Cu(NO3)2(H2O)3 | experimental | melting point 114 °C
TaB2 (congruent) | experimental | melting point 3040 °C